When SrH2 is measured, the pressure derivative of the bulk modulus is 3.1.